Laboratory data

NaIO3 (Pnma, orthorhombic, approximate) was studied experimentally, and its density equals 4.26 g/cm³.
Ni0.894Cr0.106 (nominal Ni-9.5 wt% Cr) was studied experimentally, and its density equals 8.7 g/cm³.
As measured, S (roll sulfur, 293 K) is found to have a density of 2 g/cm³.
As measured, LiAl5Si3O10(OH)8 (P-1, cookeite, triclinic, calculated from X-ray cell) is found to have a density of 2.65 g/cm³.
As measured, B (R-3m, β-rhombohedral, 293 K) is found to have a density of 2.35 g/cm³.
As measured, Pb4(SO4)(CO3)2(OH)2 (R-3, susannite) is found to have a density of 6.55 g/cm³.
As measured, P4S5 (P21/m, β, X-ray density) is found to have a density of 2.26 g/cm³.
As measured, NiAs2 (rammelsbergite, specific gravity of natural mineral, ±0.1) is found to have a density of 7.1 g/cm³.
As measured, Zr (printed as relative density) is found to have a density of 6.5 g/cm³.
UO2 (Fm-3m, fluorite, theoretical density) was studied experimentally, and its density equals 10.97 g/cm³.
RhBiSe (pyrite type, ordered, 298 K) was studied experimentally, and its density equals 10.47 g/cm³.
As measured, CsI (initial density of shock specimen) is found to have a density of 4.49 g/cm³.
Pu (β, body-centered monoclinic, 463 K) was studied experimentally, and its density equals 17.7 g/cm³.
Cs2Ta6TiO18 (P-3m1, powder) was studied experimentally, and its density equals 6.93 g/cm³.
As measured, CsCeSiSe4 (orthorhombic, calculated from X-ray cell) is found to have a density of 4.727 g/cm³.
Ni (99.95% Ni + Co, electrolytic and carbonyl) was studied experimentally, and its density equals 8.902 g/cm³.